Laboratory data

By experiment, one obtains for C (Fd-3m, diamond, natural, listed as type Ib) a thermal conductivity of 10 W/(cm K).

Measurements on TiO2 (polycrystal, 99.5% pure, 98% dense, 400 K) yield a thermal conductivity of 0.0701 W/(cm K).

Measurements on BeO (ceramic, sintered, density 2.8 g/cm3, 298 K) yield a thermal conductivity of 1.592 W/(cm K).

By experiment, one obtains for Fe3O4 (magnetite, as-grown, vacancy concentration 2.6e20 cm-3, 81.02 K) a thermal conductivity of 0.286 W/(cm K).

By experiment, one obtains for Mn27Si47 (along c, 298 K) a thermal conductivity of 0.029 W/(cm K).

By experiment, one obtains for UO2 (Fm-3m, fluorite, 1273 K) a thermal conductivity of 0.025 W/(cm K).

Measurements on SiC (F-43m, cubic (β), along parallel to (111), 473 K) yield a thermal conductivity of 0.226 W/(cm K).

Measurements on Co0.07Fe2.93O4 (annealed, vacancy concentration 8e18 cm-3, 302.36 K) yield a thermal conductivity of 0.056 W/(cm K).

Measurements on KCl0.715Br0.285 (5.2 K) yield a thermal conductivity of 0.385 W/(cm K).

Measurements on Ce (Fm-3m, fcc, 293 K) yield a thermal conductivity of 0.11 W/(cm K).

By experiment, one obtains for Cu (soft, 293 K) a thermal conductivity of 3.85 W/(cm K).

Measurements on SiC (4H) yield a thermal conductivity of 3.8 W/(cm K).

Measurements on Cu2S (electrical conductivity 370 S/cm, 293.2 K) yield a thermal conductivity of 0.00418 W/(cm K).

Measurements on Si (doped, conductivity 500 S/cm, 298 K) yield a thermal conductivity of 1.133 W/(cm K).

By experiment, one obtains for KCl (100 K) a thermal conductivity of 0.268 W/(cm K).

By experiment, one obtains for Bi2Se3 a thermal conductivity of 0.05 W/(cm K).

Measurements on BaF2 (Fm-3m, fluorite, 273 K) yield a thermal conductivity of 0.12 W/(cm K).

By experiment, one obtains for Zr (293 K) a thermal conductivity of 0.239 W/(cm K).

By experiment, one obtains for Au (purity at least 99.9%, 8 K) a thermal conductivity of 27.5 W/(cm K).

By experiment, one obtains for Sb (rhombohedral, 300 K) a thermal conductivity of 0.24 W/(cm K).

By experiment, one obtains for NbC (face-centred cubic) a thermal conductivity of 0.142 W/(cm K).

By experiment, one obtains for KH2PO4 (tetragonal, along c, 350.2 K) a thermal conductivity of 0.013 W/(cm K).

Measurements on Al6Si2O13 (mullite, specimen details and porosity not reported, 445.6 K) yield a thermal conductivity of 0.0287 W/(cm K).

Measurements on Fe (high-purity specimen, 100 K) yield a thermal conductivity of 1.34 W/(cm K).